| formula | refractive index, experimental |
|---|---|
| CaFCl (P4/nmm, at 589 nm, rorisite, along c) | 1.6 |
| Na4P2O7(H2O)10 (at 671 nm, middle principal value) | 1.4 |
| Pb5(VO4)3Cl (at 589 nm, apatite, along c) | 2.4 |
| TiO2 (P42/mnm, at 470 nm, rutile, along c) | 3.1 |
| Na2HPO4(H2O)7 (at 589 nm, biaxial crystal) | 1.4 |
| CdO (extrapolated to infinite wavelength) | 2.1 |
| K2NbF7 (at 589 nm, least principal value) | 1.4 |
| BaBe2(PO4)2 (P6/mmm, at 589 nm, minjiangite, in the basal plane) | 1.6 |